Measured properties

Sb2S3 (at 600 nm, stibnite, mean over grains, unpolarised, in air) was studied experimentally, and its reflectance equals 35.8 %.